[measured] KCl (literature value): Vickers hardness = 9.9 kgf/mm²
[measured] Si (approximate, weakly orientation dependent, 298 K): Vickers hardness = 1100 kgf/mm²
[measured] Mo (Im-3m, bcc, 300 g load): Vickers hardness = 192 kgf/mm²
[measured] PbS (galena, natural mineral, 100 g load): Vickers hardness = 76 kgf/mm²
[measured] NbC (50 g load): Vickers hardness = 2400 kgf/mm²